In the laboratory, MoB2 (incongruent) shows a melting point of 2350 °C.
According to lab measurements, Al2O3 (R-3c, corundum (ruby), ruby, about 0.05% Cr) has a melting point of 2040 °C.
In the laboratory, POBr3 shows a melting point of 51.3 °C.
According to lab measurements, ICl (alpha) has a melting point of 27.38 °C.
In the laboratory, Ca10(SiO4)3(SO4)3F2 (fluorellestadite, congruent) shows a melting point of 1250 °C.
In the laboratory, BeO (whisker) shows a melting point of 2570 °C.
According to lab measurements, Fe2B (incongruent) has a melting point of 1407 °C.
According to lab measurements, BN (hexagonal, graphite-like) has a melting point of 2983 °C.
In the laboratory, YAlO3 (perovskite, Ce-doped, congruency disputed) shows a melting point of 1917 °C.
In the laboratory, ScPd (Pm-3m, CsCl type, approximate) shows a melting point of 1550 °C.
In the laboratory, Rb2MnCl4 (incongruent) shows a melting point of 462 °C.
According to lab measurements, UO2 has a melting point of 2840 °C.